FeP (298 K) | experimental | formation enthalpy -126 kJ/mol